By experiment, one obtains for ZnSe (for Al, 1073 to 1373 K) an activation energy of diffusion of 1.8 eV.
By experiment, one obtains for Cu (for Rh, 1023 to 1348 K) an activation energy of diffusion of 2.5151 eV.
Measurements on Tl (Im-3m, bcc, for Ag) yield an activation energy of diffusion of 0.518 eV.
By experiment, one obtains for Fe (Im-3m, α, ferromagnetic range, for Cu) an activation energy of diffusion of 2.53 eV.
By experiment, one obtains for Si (dislocation density 5e3 per cm2, for Ag) an activation energy of diffusion of 1.39 eV.
By experiment, one obtains for CdS (for Cu) an activation energy of diffusion of 0.8 eV.
Measurements on Ag (Fm-3m, fcc, lattice self-diffusion, for Ag) yield an activation energy of diffusion of 1.76 eV.
By experiment, one obtains for Cu (bulk electromigration activation energy, for Cu) an activation energy of diffusion of 2.1 eV.